Values from experiment

[measured] MnFe0.4Ga1.6O4 (Fd-3m, spinel): unit cell = a = 8.46 Å
[measured] FeGe(OH)6 (P42/n, stottite): unit cell = a = 7.59 Å, c = 7.49 Å
[measured] MoC (P-6m2, γ, WC type, phase in sintered diamond-Mo composite): unit cell = a = 2.9 Å, c = 2.82 Å
[measured] CaAl12O19 (P63/mmc, magnetoplumbite type): unit cell = a = 5.56 Å, c = 21.98 Å
[measured] Nd(Co0.78Fe0.22)9Si2 (I41/amd, polycrystal, BaCd11-derived tetragonal, along a): unit cell = a = 9.84 Å
[measured] AlNi3 (Pm-3m, AuCu3 I type (L1_2)): unit cell = a = 3.57 Å
[measured] In2Te3 (α, orthorhombic zincblende superstructure): unit cell = a = 4.36 Å, b = 13.07 Å, c = 6.17 Å
[measured] Cu3Sn (γ, orthorhombic, 973 K): unit cell = a = 4.77 Å, b = 5.51 Å, c = 4.33 Å
[measured] Ba(Er0.5U0.5)O3 ((NH4)3FeF6 type ordered perovskite): unit cell = a = 8.67 Å
[measured] LaS: unit cell = a = 5.85 Å
[measured] LiGa(PO3)4 (orthorhombic): unit cell = a = 8.24 Å, b = 9.04 Å, c = 12.54 Å
[measured] K7Fe4Te8 (P42/nmc, tetragonal r.t. modification, 298 K): unit cell = a = 12.22 Å, c = 8.72 Å
[measured] BaAl12O19 (P63/mmc): unit cell = a = 5.61 Å, c = 22.9 Å
[measured] In(CN)3 (monoclinic): unit cell = a = 6.8 Å, b = 11.9 Å, c = 6.97 Å
[measured] Fe72.5Ga27.5 (Im-3m, A2, water-quenched from 1100 C): unit cell = a = 2.93 Å
[measured] TiO2 (I41/amd, powder, anatase, doped with 0.5% V): unit cell = a = 3.79 Å, c = 9.53 Å
[measured] Li2Mo3O10(H2O)5.7: unit cell = a = 20.17 Å, b = 7.6 Å, c = 9.56 Å
[measured] W2P (hexagonal): unit cell = a = 6.19 Å, c = 6.79 Å
[measured] SrSnO3 (orthorhombic perovskite, Pbnm setting, twinned crystal): unit cell = a = 5.71 Å, b = 5.71 Å, c = 8.06 Å
[measured] CaAg(PO3)3: unit cell = a = 7.01 Å, b = 7.8 Å, c = 6.8 Å
[measured] Ni0.12Sb0.88 (simple cubic π, metastable, rapidly quenched): unit cell = a = 3.03 Å
[measured] UO2.25 (Fm-3m, fluorite): unit cell = a = 5.43 Å
[measured] HgBa2CaCu2O6 (film, Hg-1212, c-axis film on LaAlO3): unit cell = c = 12.7 Å
[measured] Tl2S (hexagonal-rhombohedral, CdI2-like, hexagonal axes, 27 formula units per cell): unit cell = a = 12.22 Å, c = 18.21 Å